Experimental results

## KNdP4O12 (α)
Lab-measured results
unit cell: a = 7.32 Å, b = 8.46 Å, c = 8.01 Å

## YB41Si1.2
Lab-measured results
unit cell: a = 16.74 Å, b = 17.667 Å, c = 9.511 Å

## GaMo4S8 (F-43m)
Lab-measured results
unit cell: a = 9.73 Å

## SiO2 (β-quartz, high-temperature phase)
Lab-measured results
unit cell: a = 4.999 Å, c = 5.457 Å

## ZrH1.93 (ε, face-centred tetragonal cell, in two-phase Zr-Y hydride, 298 K)
Lab-measured results
unit cell: a = 4.976 Å

## Ca10.01(PO4)6.03(OH)0.32(CO3)0.81 (A-type carbonate apatite)
Lab-measured results
unit cell: a = 9.539 Å, c = 6.865 Å

## KH (Fm-3m, B1)
Lab-measured results
unit cell: a = 5.7 Å

## ZrSiO4 (I41/amd, zircon)
Lab-measured results
unit cell: a = 6.616 Å

## Na3PS4 (I-43m, cubic)
Lab-measured results
unit cell: a = 6.997 Å

## Tl2GeS3 (triclinic)
Lab-measured results
unit cell: a = 6.82 Å

## Pb10(PO4)6Cl2 (P63/m, apatite)
Lab-measured results
unit cell: c = 7.344 Å

## KMnY3F12 (tetragonal)
Lab-measured results
unit cell: a = 8.137 Å, c = 11.548 Å

## PbTeO3 (tetragonal)
Lab-measured results
unit cell: a = 5.319 Å

## PbZr0.4Ti0.6O3 (film, tetragonal, 50 nm epitaxial film on SrTiO3 (100), strained)
Lab-measured results
unit cell: c = 4.234 Å

## Br8Sn24P19.3 (inverse clathrate type I, 298 K)
Lab-measured results
unit cell: a = 10.814 Å

## SN (polymeric (SN)x, monoclinic)
Lab-measured results
unit cell: a = 4.153 Å, b = 4.439 Å, c = 7.637 Å

## CeN (Fm-3m, rocksalt)
Lab-measured results
unit cell: a = 5.022 Å

## Nd5Co21B4 (P6/mmm, 298 K)
Lab-measured results
unit cell: a = 5.099 Å, c = 17.652 Å

## Na6C60 (fcc)
Lab-measured results
unit cell: a = 14.25 Å

## SrNa2Al4Si4O16 (stronalsite)
Lab-measured results
unit cell: a = 8.415 Å, b = 9.901 Å, c = 16.729 Å

## Y(Si0.5W0.5)O4 (I41/a, scheelite type)
Lab-measured results
unit cell: a = 5 Å, c = 11.09 Å

## Ga2Ge5Pd12 (P63/m, Th7S12 type, approximate formula, sample Ge/Ga = 2.0, disordered subcell)
Lab-measured results
unit cell: a = 9.448 Å, c = 3.684 Å

## NbC0.83 (Fm-3m, B1 (NaCl type))
Lab-measured results
unit cell: a = 4.453 Å

## Hg2Ba2Y0.6Ca0.4Cu2O8 (I4/mmm, O8-delta)
Lab-measured results
unit cell: a = 3.855 Å, c = 28.94 Å